Fe2O3 (R-3c, α (hematite)) | lab-measured | Néel temperature 946 K